Experimental results

By experiment, one obtains for Ge (bulk) a hole mobility of 1900 cm²/(V s).
Measurements on Ge (Fd-3m, diamond, intrinsic, 300 K) yield a hole mobility of 2000 cm²/(V s).
Measurements on Ga0.473In0.527As (film, 4.4e+15 carriers per cm³, Zn-doped, p-type, epitaxial on InP, Hall, 300 K) yield a hole mobility of 169 cm²/(V s).
By experiment, one obtains for InSb (lightly doped, 300 K) a hole mobility of 750 cm²/(V s).
Measurements on AgCl (298 K) yield a hole mobility of 0.01 cm²/(V s).
Measurements on FeSi2 (Cmce, 1e+18 carriers per cm³, β, bulk sample, approximate, Hall, 300 K) yield a hole mobility of 9 cm²/(V s).
Measurements on C (Fd-3m, diamond, type IIb, p-type, 270 ohm cm) yield a hole mobility of 1550 cm²/(V s).
Measurements on Se (very pure, lightly doped, 298 K) yield a hole mobility of 30 cm²/(V s).
Measurements on Si (very pure material, drift, 300 K) yield a hole mobility of 480 cm²/(V s).
Measurements on Si (Hall, 500 K) yield a hole mobility of 150 cm²/(V s).
Measurements on InAs (highest experimental value, Hall, 300 K) yield a hole mobility of 260 cm²/(V s).